{"formula": "ZnCl2 (enthalpy of atomisation at 298.15 K, 298.15 K)", "source": "experimental", "cohesive energy [kJ/mol]": 789.14}